Experiment gives Nd(Fe0.5Co0.5)2 (Fd-3m, C15 Laves) a Curie temperature of 469 K.
Experiments find that MnSb (P63/mmc, NiAs type, slight Mn excess) has a Curie temperature of 587 K.
Experiment gives MnCr2O4 a Curie temperature of 55 K.
Experiments find that Y3Fe5O12 (Ia-3d, garnet, crystalline) has a Curie temperature of 560 K.
Experiments find that Co2FeSi (full Heusler) has a Curie temperature of 1100 K.
Experiments find that Ni0.3Zn0.7Fe2O4 (Fd-3m, spinel) has a Curie temperature of 318 K.
Experiment gives MnFe2O4 (Fd-3m, polycrystal, spinel, in 1 kOe field) a Curie temperature of 561 K.
Experiments find that Gd3Fe5O11.4F0.6 has a Curie temperature of 528 K.
Experiments find that Fe90Sc10 (amorphous) has a Curie temperature of 104 K.
Experiments find that CuCr2Se3.8Br0.2 (approximate) has a Curie temperature of 400 K.
Experiments find that La0.7Ca0.3Mn0.94Zn0.06O3 has a Curie temperature of 160 K.
Experiment gives Dy (approximate; first-order transition from helical antiferromagnet to ferromagnet, zero field) a Curie temperature of 90 K.